Values from experiment

composition, source, refractive index
"KCl (at 10000 nm, cubic, 298 K)", measured, 1.4564
"TeO2 (at 589 nm, tellurite, greatest principal value)", measured, 2.35
"Si (at 1100 nm, 300 K)", measured, 3.5
"PbO (at 589 nm, litharge, least principal value)", measured, 2.535
"LaF3 (film, at 550 nm, heated substrate)", measured, 1.59
"SiO2 (at 589 nm, quartz, smoky quartz, greatest principal value)", measured, 1.55
"Be3Al2Si6O18 (at 589.3 nm, beryl (emerald), natural emerald, Cr-bearing with high Fe, average of many samples, along c)", measured, 1.583
"AlPO4 (P3121, at 589 nm, berlinite, synthetic, along c)", measured, 1.53
"SiO2 (quartz, nominal far-infrared value, beyond 40 um)", measured, 2
"Si (film, evaporated film, representative value)", measured, 3.5
HfO2 (film), measured, 2
"Al (film, at 635.8 nm, evaporated in ultrahigh vacuum, unoxidized, 298 K)", measured, 1.51
"Si (at 1357 nm, face-centered cubic)", measured, 3.4975
"CdTe (at 10600 nm, cubic (-43m))", measured, 2.6
"CaCO3 (R-3c, at 394 nm, calcite, along c, 298 K)", measured, 1.4981
"GaAs0.75P0.25 (polycrystal, at 2070 nm, Se- or Te-doped, n~1e18 cm-3, 87 K)", measured, 3.21